Experimental results

Pb10(SiO4)3(SO4)3F2 (hexagonal) by measurement -> unit cell a = 9.89 Å, c = 7.42 Å
TiC (Fm-3m, NaCl (B1) type, stoichiometric composition) by measurement -> unit cell a = 4.33 Å
XeF5RuF6 (Pnma setting) by measurement -> unit cell a = 16.77 Å, b = 8.21 Å, c = 5.62 Å
ZrCr2 (P63/mmc, C14) by measurement -> unit cell a = 5.08 Å, c = 8.26 Å
HgTe (cF8) by measurement -> unit cell a = 6.45 Å
MoBe2 (P63/mmc, MgZn2 type) by measurement -> unit cell a = 4.44 Å, c = 7.29 Å
Fe3N (P6322, siderazot) by measurement -> unit cell a = 4.7 Å, c = 4.38 Å
CoPt3 (disordered, 1073 K) by measurement -> unit cell a = 3.83 Å
CuPbBi11S18 (orthorhombic) by measurement -> unit cell a = 11.32 Å, b = 33.5 Å, c = 3.99 Å
TiS0.5Se1.5 by measurement -> unit cell a = 3.49 Å, c = 5.94 Å
Th0.98Se (Fm-3m, NaCl type) by measurement -> unit cell a = 5.88 Å
NpS (Fm-3m, NaCl type) by measurement -> unit cell a = 5.53 Å
Cu0.5Co1.5SnS4 (Fd-3m, spinel) by measurement -> unit cell a = 10.21 Å
SrThO3 (perovskite, monoclinic pseudocubic doubled cell, 8 formulas) by measurement -> unit cell a = 8.84 Å
Ni(H2O)6SnCl6 (S6_1) by measurement -> unit cell a = 10.62 Å, c = 10.8 Å
Ca1.5Mn1.5Si3O9 (bustamite, triclinic) by measurement -> unit cell b = 7.16 Å, c = 6.87 Å
W6Co7 (R-3m, W6Fe7 type (D8_5), Co-rich limit of homogeneity range) by measurement -> unit cell a = 4.73 Å, c = 25.53 Å
LiCaCrF6 (P-31c, LiCaAlF6 type) by measurement -> unit cell a = 5.09 Å, c = 9.72 Å
ZrF2 by measurement -> unit cell a = 4.09 Å, b = 4.91 Å, c = 6.56 Å
PtS (cooperite, tetragonal) by measurement -> unit cell a = 3.47 Å, c = 6.11 Å
Ti (P63/mmc, hcp (A3)) by measurement -> unit cell a = 2.95 Å, c = 4.7 Å
Ba2Mn2Bi2O (P63/mmc) by measurement -> unit cell a = 4.8 Å, c = 20.1 Å
MgLiSb (C1 type (fluorite-like)) by measurement -> unit cell a = 6.61 Å
NiSb (P63/mmc, breithauptite, NiAs type) by measurement -> unit cell a = 3.94 Å
MgY (Pm-3m, cubic, phase in as-cast multiphase Mg-Ca-Mn-Zr-Y alloy) by measurement -> unit cell a = 3.8 Å
Zn3Pb3TeV2O14 (trigonal) by measurement -> unit cell a = 8.61 Å, c = 5.19 Å
Mo3FeSi (tetragonal) by measurement -> unit cell a = 12.7 Å, c = 4.89 Å
CaMg2 (P63/mmc, hexagonal, phase in as-cast multiphase Mg-Ca-Mn-Zr-Y alloy) by measurement -> unit cell a = 6.23 Å, c = 10.12 Å
Yb2SiO5 (monoclinic, Y2SiO5 type, B2/a setting, unique axis c) by measurement -> unit cell a = 14.28 Å, b = 10.28 Å, c = 6.65 Å
HBr (face-centred cubic, 115 to 120 K) by measurement -> unit cell a = 5.76 Å
Cd0.193Mn0.807Se (Fm-3m, NaCl type, solid solution at the miscibility limit, equilibrated at 1100 C) by measurement -> unit cell a = 5.5 Å
Fe3Al2(SiO4)3 (Ia-3d, garnet, synthetic, anhydrous) by measurement -> unit cell a = 11.53 Å